Measured properties

K2CO3 (hexagonal) by measurement -> melting point 1164 K
CdI2 by measurement -> melting point 663 K
KCN by measurement -> melting point 901.4 K
Tl3AsSe3 (hexagonal) by measurement -> melting point 583 K
CaMoO4 (tetragonal) by measurement -> melting point 1730 K
PbSO4 by measurement -> melting point 1360 K
Cu3AsSe4 by measurement -> melting point 733 K
Lu by measurement -> melting point 1929 K
ICl (monoclinic) by measurement -> melting point 300.34 K
Ca2P2O7 (β) by measurement -> melting point 1626 K
Zr (Im-3m, bcc) by measurement -> melting point 2123 K
Tm (P63/mmc, hcp) by measurement -> melting point 1818 K
BaSO4 by measurement -> melting point 1855 K
SrBr2 by measurement -> melting point 916 K
As2Se3 (P21/c) by measurement -> melting point 650 K
LiNaSO4 (bcc) by measurement -> melting point 888 K
Al5.1Li3Cu (icosahedral quasicrystal, incongruent, peritectic, approximate) by measurement -> melting point 884 K
CaSiO3 by measurement -> melting point 1817 K
K2O2 by measurement -> melting point 763.15 K
NaCN by measurement -> melting point 836.8 K
Ta by measurement -> melting point 3255 K
InBr3 by measurement -> melting point 693.15 K
Gd2O3 by measurement -> melting point 2629 K
CdSeO3 by measurement -> melting point 953 K